Experiment gives Yb2Zr2O7 (Fm-3m, ceramic, fluorite, corrected for 2-5% porosity, 473 K) a thermal conductivity of 1.76 W/(m K).
Experiment gives Pd0.503Ag0.497 (293 K) a thermal conductivity of 34 W/(m K).
Experiments find that BeO (single crystal or low-porosity sintered, 673 K) has a thermal conductivity of 92.9 W/(m K).
Experiments find that Cu0.686Zn0.314 (approximate; composition converted from weight percent, 194 K) has a thermal conductivity of 92 W/(m K).